Experimental results

formula & method & standard entropy [J/(mol K)] \\
\hline
Na2SO4 (orthorhombic, 298 K) & experiment & 149.58 \\
CdCl2 (298 K) & experiment & 115.32 \\
GeO2 (298 K) & experiment & 40 \\
AsS (realgar (β), 298 K) & experiment & 63.5 \\
Th (Fm-3m, fcc, 298 K) & experiment & 51.8 \\
Ho2O3 (298 K) & experiment & 158.26 \\
PbWO4 (tetragonal) & experiment & 168 \\
GeO (298 K) & experiment & 52.3 \\
BeF2 (298 K) & experiment & 53.35 \\
CuSO4(H2O) (298 K) & experiment & 145.1 \\
MgO (microcrystal, 298 K) & experiment & 26.95 \\
BiBr3 (298 K) & experiment & 190 \\
Na2SO4 (298.15 K) & experiment & 149.58 \\
InCl3 (298 K) & experiment & 141 \\
PbO (red, 298 K) & experiment & 65 \\
K2CO3 (powder, 298.15 K) & experiment & 155.52 \\
SiO2 (P41212, low cristobalite (α), 298 K) & experiment & 43.26 \\
KHF2 (tetragonal, 298 K) & experiment & 104.3 \\
CoP (298 K) & experiment & 43.9 \\
Ca2Al2SiO7(H2O)8 (AFm, 298 K) & experiment & 546 \\
CuSO4 (298 K) & experiment & 105.9 \\
NiTi2 (cubic, 298 K) & experiment & 83.7 \\
KO2 (298 K) & experiment & 122.59 \\
UAs2 (298.15 K) & experiment & 123.05 \\
CeO2 (298 K) & experiment & 62.34 \\
Dy (P63/mmc, A3 (hcp), 298 K) & experiment & 75.1 \\
CuCl (cubic, 298 K) & experiment & 84.5 \\
Ni (298.15 K) & experiment & 29.98 \\
Pu (298 K) & experiment & 51.5 \\
TlBr (Pm-3m, B2, 298.15 K) & experiment & 122.6 \\
Cu (fcc, 298 K) & experiment & 33.2 \\
NiCr2O4 (spinel, normal spinel, includes magnetic entropy, 298 K) & experiment & 140 \\